Experimental results

compound	transverse speed of sound (lab-measured) [km/s]
CoSb3 (Im-3, skutterudite, 99% dense, 298 K)	2.8
ZnO (P63mc, wurtzite, Hill average from single-crystal constants, 298 K)	2.9
K (polarized along [1-10], along [110], 190 K)	0.68
Na0.42Ca0.58Al1.58Si2.42O8 (plagioclase, displacement along [010], along [101])	3
RbNiF3 (hexagonal, along c)	2.7
CaSO4(H2O)2 (polycrystal, gypsum, 293 K)	2.4
TeO2 (polarised along [-110], along [110])	0.62
Mg2GeO4 (Pnma, polycrystal, olivine structure, bulk density 3.97 g/cm3)	4.2
Pd77.5Si16.5Cu6 (amorphous, metallic glass)	1.8
Ni (commercially pure)	3
Tm2O3 (Ia-3, polycrystal, Mn2O3 type, 96% dense, 293 K)	2.7
Al2O3 (ceramic, 99.6% dense)	6.4
Ni (along [100], 293 K)	3.7
LiNbO3 (trigonal, Hill average of single-crystal constants, adiabatic, 293 K)	3.8
Mn3Al2Si3O12 (Ia-3d, garnet, Hill average from single-crystal constants, 298 K)	4.7
Mg2SiO4 (Fd-3m, ringwoodite, 298 K)	5.8
FeAl2O4 (Fd-3m, spinel, Hill average from single-crystal constants, 298 K)	4.4
Re (hexagonal, along c, 293 K)	2.9
Li2GeO3 (polarised along c, along a)	3.7
CdS (300 K)	1.8
NaCl (along [100], 293 K)	2.4
Al2O3 (isotropic average from single-crystal moduli, 1800 K)	5.8
Mg1.86Fe0.14SiO4 (olivine, displacement along [010], along [100])	4.9